Pt (self-diffusion, for Pt) was studied experimentally, and its activation energy of diffusion equals 2.89 eV.

As measured, PbSe (for Pb, 673 to 1073 K) is found to have an activation energy of diffusion of 0.83 eV.

As measured, Nb (dilute, for N, 423 to 568 K) is found to have an activation energy of diffusion of 1.52 eV.

ZnS (for Cu, 523 to 1473 K) was studied experimentally, and its activation energy of diffusion equals 0.64 eV.

Fe (bcc, approximate, migration energy of untrapped deuterium, for D) was studied experimentally, and its activation energy of diffusion equals 0.045 eV.

Pb (polycrystal, for Au) was studied experimentally, and its activation energy of diffusion equals 0.4055 eV.

As measured, Si3N4 (polycrystal, for N) is found to have an activation energy of diffusion of 4.9 eV.

Si (diamond, self-diffusion, for Si) was studied experimentally, and its activation energy of diffusion equals 4.7 eV.